Reported measurements

- KNbO3: ferroelectric Curie temperature (lab-measured) 710 K